Laboratory data

As measured, Si ((111) face, n-type, epitaxial silicide, laterally homogeneous, image-force lowering not corrected, with CoSi2) is found to have a Schottky barrier for electrons of 0.68 eV.

As measured, Si ((111) face, type B epitaxial interface, 7-fold, with NiSi2) is found to have a Schottky barrier for electrons of 0.79 eV.